Measured properties

## Te (α-Te, at STP)
Experimental results
thermal conductivity: 1.7 W/(m K)